{"formula": "Sb2O3 (at 589 nm, orthorhombic, least principal value)", "source": "experimental", "refractive index": 2.19}
{"formula": "NH4I (at 589 nm, cubic)", "source": "experimental", "refractive index": 1.7031}
{"formula": "Fe (at 580 nm, 298 K)", "source": "experimental", "refractive index": 3.36}
{"formula": "(NH4)4Pu(SO4)4(H2O)2 (at 589 nm, least principal value)", "source": "experimental", "refractive index": 1.548}